Laboratory data

## Nb (heat of sublimation)
Measured results
cohesive energy: 7.6 eV per atom

## Au (sublimation energy)
Measured results
cohesive energy: 3.78 eV per atom

## TiC (cubic, atomization energy from thermochemical data at 298 K, 298 K)
Measured results
cohesive energy: 7.1 eV per atom

## Sm (trigonal)
Measured results
cohesive energy: 2.2 eV per atom